Laboratory data

CdS (P63mc, wurtzite, 300 K) was studied experimentally, and its static permittivity equals 10.
Na0.8Ca0.2Al1.2Si2.8O8 (ceramic, at microwave frequency) was studied experimentally, and its static permittivity equals 5.8.
BN (ceramic, at 8.5 GHz, hot-pressed, density 2.13 g/cm3) was studied experimentally, and its static permittivity equals 4.9.
As measured, BaMn0.5Ti0.5O3 (ceramic, at 5.75 GHz) is found to have a static permittivity of 45.
As measured, Ca0.28Sm0.28Li0.15Nd0.15TiO3 (ceramic, at 5 GHz, sintered at 1300 C) is found to have a static permittivity of 98.
LiNbO3 (film, (006) textured sputtered film on Pt/silicon, along c) was studied experimentally, and its static permittivity equals 30.
Ba4Nd2Ti4Ta6O30 (ceramic, tungsten bronze, at 1 MHz, sintered ceramic, 298 K) was studied experimentally, and its static permittivity equals 140.
BaTiO3 (ceramic, poled, varies with composition and fabrication) was studied experimentally, and its static permittivity equals 1200.
SiO2 (amorphous, fused silica, at 10 GHz, approximate typical value) was studied experimentally, and its static permittivity equals 3.6.
InP (RF substrate value) was studied experimentally, and its static permittivity equals 12.
InP (semi-insulating, microwave) was studied experimentally, and its static permittivity equals 13.
CuO (at 10 MHz as printed) was studied experimentally, and its static permittivity equals 11.